In the laboratory, Au (4p1/2 (N2), for Au) shows a core-level binding energy of 643.7 eV.
According to lab measurements, Cs7O (4p1/2, for Cs) has a core-level binding energy of 172.9 eV.